By experiment, one obtains for CdTe a zone-centre LO phonon of 162 cm⁻¹.
Measurements on AlN (hexagonal, A1) yield a zone-centre LO phonon of 890 cm⁻¹.
Measurements on AgBr yield a zone-centre LO phonon of 132 cm⁻¹.
Measurements on KI (cubic) yield a zone-centre LO phonon of 139 cm⁻¹.
By experiment, one obtains for KI a zone-centre LO phonon of 141 cm⁻¹.
Measurements on ZnO (P63mc, wurtzite, E1) yield a zone-centre LO phonon of 591 cm⁻¹.
By experiment, one obtains for ZnTe (298 K) a zone-centre LO phonon of 207 cm⁻¹.
Measurements on GaAs (intrinsic) yield a zone-centre LO phonon of 292 cm⁻¹.
By experiment, one obtains for CdS (wurtzite, E1, in the basal plane) a zone-centre LO phonon of 304 cm⁻¹.
By experiment, one obtains for GaN (P63mc, wurtzite, 298 K) a zone-centre LO phonon of 735 cm⁻¹.
Measurements on GaN (film, cubic (c-GaN), on GaAs(001), 298 K) yield a zone-centre LO phonon of 741 cm⁻¹.
By experiment, one obtains for CdS (P63mc, wurtzite) a zone-centre LO phonon of 304 cm⁻¹.
By experiment, one obtains for GaN (P63mc, wurtzite, E1, in the basal plane, 298 K) a zone-centre LO phonon of 746 cm⁻¹.
By experiment, one obtains for CaS a zone-centre LO phonon of 342 cm⁻¹.
Measurements on GaN (F-43m, film, zincblende) yield a zone-centre LO phonon of 737 cm⁻¹.
Measurements on CsCl (Pm-3m, CsCl type) yield a zone-centre LO phonon of 161 cm⁻¹.
Measurements on InP (zincblende) yield a zone-centre LO phonon of 345 cm⁻¹.
By experiment, one obtains for CdS (P63mc, wurtzite, A1, along c, 290 K) a zone-centre LO phonon of 298 cm⁻¹.
By experiment, one obtains for GaAs (F-43m, zincblende, 296 K) a zone-centre LO phonon of 292 cm⁻¹.
Measurements on GaN (P63mc, film, wurtzite, A1, Mg-doped, on sapphire) yield a zone-centre LO phonon of 739 cm⁻¹.